Experimental results

compound	unit cell (lab-measured)
TiO2 (brookite, 298 K)	a = 9.174 Å, b = 5.456 Å, c = 5.138 Å